Values from experiment

Experiments find that Li (cubic, adiabatic, 298 K) has an elastic constant C44 of 8.8 GPa.